Experiment gives Cd (283 to 293 K) a volume thermal expansion coefficient of 83 10⁻⁶/K.

Experiments find that PbCl2 (293 to 423 K) has a volume thermal expansion coefficient of 93 10⁻⁶/K.

Experiment gives KAl2AlSi3O10(OH)2 (muscovite) a volume thermal expansion coefficient of 28 10⁻⁶/K.

Experiments find that Fe2SiO4 (olivine, 298 K) has a volume thermal expansion coefficient of 26 10⁻⁶/K.